Reported measurements

Q: What piezoelectric coefficient d11 has been measured for SiO2 (α-quartz, magnitude, sign printed as ±)?
A: 2.3 pC/N.

Q: What piezoelectric coefficient d11 has been measured for La3Ta0.5Ga5.3Al0.2O14 (P321, langasite type, 298 K)?
A: 6.6 pC/N.

Q: What piezoelectric coefficient d11 has been measured for SiO2 (quartz, x-cut, thickness expander mode)?
A: 2.3 pC/N.

Q: What piezoelectric coefficient d11 has been measured for La3Ga5.5Ta0.5O14 (langasite structure, disordered, 298 K)?
A: 6.4 pC/N.

Task: give the experimental result for SiO2 (α-quartz, right-handed quartz).
Answer: piezoelectric coefficient d11 -2.3 pC/N

Task: give the experimental result for GaPO4 (alpha-quartz type, IEEE 176-1987 signs, right-handed crystal, 973 K).
Answer: piezoelectric coefficient d11 4.5 pC/N

Q: What piezoelectric coefficient d11 has been measured for SiO2 (quartz, left-handed quartz, IRE sign convention)?
A: 2.31 pC/N.

Q: What piezoelectric coefficient d11 has been measured for SiO2 (low-temperature quartz)?
A: -2.25 pC/N.

Q: What piezoelectric coefficient d11 has been measured for La3Nb0.5Ga5.3Al0.2O14 (P321, langasite type, 298 K)?
A: 6.9 pC/N.

Q: What piezoelectric coefficient d11 has been measured for SiO2 (quartz, average of three determinations, natural quartz, IRE 1945 sign convention)?
A: 2.31 pC/N.